PrVO3 (distorted perovskite, for V, 4.2 K) | measured | ordered moment 1.2 μB
Mn4N0.80 (ε, corner site Mn I (0,0,0), for Mn, 300 K) | measured | ordered moment 2.93 μB
Cr (bulk, spin density wave amplitude, approximate, for Cr) | measured | ordered moment 0.6 μB
DyCrO4 (I41/a, powder, scheelite, for Cr, in the basal plane, 1.2 K) | measured | ordered moment 1 μB